Measured properties

NaCl by measurement -> Grüneisen parameter 1.56
CsCl (Pm-3m, CsCl type, 286 K) by measurement -> Grüneisen parameter 2.043
Cd (P63/mmc, hcp, 293 K) by measurement -> Grüneisen parameter 2.2
Cu (Fm-3m, fcc, from thermal expansion, bulk modulus and heat capacity) by measurement -> Grüneisen parameter 2.02
Fe3O4 (Fd-3m, powder, spinel) by measurement -> Grüneisen parameter 1.16
AgCl by measurement -> Grüneisen parameter 2.08
Cd (polycrystal, lattice part, low-temperature limit) by measurement -> Grüneisen parameter 2
HgI2 (tetragonal, from expansion, Hill bulk modulus and heat capacity, 293 K) by measurement -> Grüneisen parameter 0.885
NaCl (300 K) by measurement -> Grüneisen parameter 1.6275
Cd (high-temperature harmonic limit, corrected to fixed volume) by measurement -> Grüneisen parameter 2.34
SrO (Fm-3m, rock salt, thermodynamic, from expansion, bulk modulus and heat capacity, 296 K) by measurement -> Grüneisen parameter 1.733
NaCl (lattice part, limit T near 0 K, as -dlnTheta0/dlnV) by measurement -> Grüneisen parameter 1.04